Values from experiment

According to lab measurements, YS has a bulk modulus of 93 GPa.
According to lab measurements, Al2O3 has a bulk modulus of 238 GPa.
According to lab measurements, HfN has a bulk modulus of 260 GPa.
According to lab measurements, MgSiO3 (high-pressure clinoenstatite, isothermal, uncertainty 26 GPa, 300 K) has a bulk modulus of 106.9 GPa.